Experimental results

P (red, 288 to 293 K) was studied experimentally, and its density equals 2.18 g/cm³. As measured, Ta (specific gravity 60/60 F, 289 K) is found to have a density of 16.6 g/cm³. As measured, Ca8Mg2FeAl9Si12O42(OH)14 (C2/m, pumpellyite) is found to have a density of 3.226 g/cm³. Bi (293 K) was studied experimentally, and its density equals 9.8 g/cm³.